Experimental results

Experiment gives (NbSe4)10I3 (P4/mcc, tetragonal) a unit cell of a = 9.464 Å, c = 31.91 Å.